Experimental results

compound, source, density [g/cm³]
LiI (298 K), measured, 4.06
"SiSSe (orthorhombic, shock-synthesised)", measured, 2.63
"Ca4Al8Si8O32(H2O)16 (P21/c, gismondine, from X-ray cell)", measured, 2.223
Cr3B2 (288 K), measured, 6.14
Al (293 K), measured, 2.7
"Tl2PbSiS4 (monoclinic, calculated from lattice parameters)", measured, 6.203
"Tm3Al5O12 (Ia-3d, garnet)", measured, 6.476
"KAlSi3O8 (C2/m, high sanidine, 298 K)", measured, 2.552
"Br (solid, solid at melting point, 265.9 K)", measured, 3.937
"Ba2Ni2Fe12O22 (R-3m, Y-type hexaferrite)", measured, 5.4
"Mn1.82Al1.86Mg0.24Fe0.09Si0.98O5(OH)4 (P63, kellyite)", measured, 3.07
"Hg2Cl2 (tetragonal, 298 K)", measured, 7.16
Mg(NH3)6Cl2 (Fm-3m), measured, 1.243
"Se (amorphous, vitreous, 298 K)", measured, 4.285
"CsMnBr3 (P63/mmc, CsNiCl3 type, 298 K)", measured, 4.3
Te (silver-white form), measured, 6.25
"UB12 (face-centered cubic, X-ray density)", measured, 5.82
"AsS (realgar, specific gravity, rounded)", measured, 3.5
Ba0.4Na0.2NbO3 (orthorhombic mm2), measured, 5.3
"FeSbS (gudmundite, mineral, specific gravity)", measured, 6.72
"Pu0.934Ga0.066 (δ, 298 K)", measured, 15.657
"KBe2(BO3)F2 (C2, X-ray density)", measured, 2.38
Er (293 K), measured, 9.051
"BaAl3(PO4)(PO3OH)(OH)6 (Cm, gorceixite, calculated from cell)", measured, 3.41
MgAlBO4 (sinhalite), measured, 3.42
(ZrO2)0.92(Y2O3)0.08, measured, 5.9
"WS2 (P63/mmc, 2H)", measured, 7.75
LaOCuS (P4/nmm), measured, 6.14
TlAl(SO4)2(H2O)12 (293 K), measured, 2.306
"K4Cu8Ge3S12 (cubic, from X-ray cell)", measured, 3.049
CuCl2 (tolbachite), measured, 3.4
InP, measured, 4.81